Reported measurements

| composition | formation enthalpy [kJ/mol], measured |
|---|---|
| W2C (298 K) | -26.4 |
| Al2O3 (γ, 298 K) | -1657.3 |
| Co2SiO4 (olivine, 298.15 K) | -1412 |
| As2O5 (298 K) | -915.9 |
| HBO2 (monoclinic, 298 K) | -794.24 |
| Fe0.95O (298 K) | -267 |
| Mn2O3(H2O)3 (orthorhombic, 298 K) | -1775 |
| ZnCl2 (298 K) | -416.17 |
| Ni5Sb2 | -152 |
| AgCN (R3m, trigonal, 298 K) | 146 |
| Cd3As2 (tetragonal, 298 K) | -38.1 |
| Ti3O5 (298 K) | -2459.4 |